compound	superconducting temperature (experimental) [K]
Rb3C60 (fcc)	30.2